Values from experiment

Ti0.6U0.4 (interdiffusion in Ti-U, for U, 1223 to 1348 K) by measurement -> activation energy of diffusion 1.7346 eV
Si (interstitial, for Au, 973 to 1573 K) by measurement -> activation energy of diffusion 0.39 eV
MgO (in air, for Mg, 1673 to 1873 K) by measurement -> activation energy of diffusion 3.42 eV
InAs (F-43m, zincblende, for Se) by measurement -> activation energy of diffusion 2.2 eV
Th0.937U0.063O2 (Fm-3m, fluorite, trace-irradiated, for Xe) by measurement -> activation energy of diffusion 4.96 eV
Ti (β, bcc, for H, 923 to 1273 K) by measurement -> activation energy of diffusion 0.2879 eV
Al (chemical diffusion from 0.84 at.% Zn alloy, for Zn, 688 to 828 K) by measurement -> activation energy of diffusion 1.2055 eV
Ni (above 631 K, for H) by measurement -> activation energy of diffusion 0.40732 eV